Measured properties

According to lab measurements, NdEr3S6 (monoclinic, unique axis c (gamma angle given)) has a unit cell of a = 10.9 Å, b = 11.21 Å, c = 3.95 Å.
In the laboratory, Cd2.8Bi8.1S15 (monoclinic) shows a unit cell of a = 13.111 Å, b = 3.989 Å, c = 24.71 Å.